Values from experiment

[measured] RbF (at 750 nm): refractive index = 1.394